Reported measurements

formula, source, refractive index
"Na2Mn(SO4)2(H2O)2 (P21/c, at 589 nm, greatest principal value)", lab-measured, 1.553
"ZnSe (at 2000 nm, 298 K)", lab-measured, 2.44
"YbF3 (at 589 nm, least principal value)", lab-measured, 1.569
"CaCO3 (R-3c, at 589 nm, calcite, in the basal plane)", lab-measured, 1.65
"K2Cr2O7 (at 589 nm, least principal value)", lab-measured, 1.725
"Cu (film, at 550 nm, indicative, varies with preparation)", lab-measured, 0.67
"SiO2 (α, n_infinity, electronic long-wavelength limit, in the basal plane)", lab-measured, 1.5352
"KCl (at 193 nm, 298 K)", lab-measured, 1.8
"Co3(PO4)2(H2O)8 (at 589 nm, middle principal value)", lab-measured, 1.6
Pb3O4 (at 671 nm), lab-measured, 2.4
"Na2MgCl4 (at 589 nm, least principal value)", lab-measured, 1.579
"MnSO4(H2O) (at 589 nm, monoclinic, greatest principal value)", lab-measured, 1.632
"LiMn0.6Fe0.4PO4 (at 589 nm, lithiophilite, middle principal value)", lab-measured, 1.681
MgF2 (at 1500 nm), lab-measured, 1.371
"AlN (film, at 633 nm)", lab-measured, 2.15
"TiO2 (P42/mnm, at 436 nm, rutile, in the basal plane)", lab-measured, 2.8499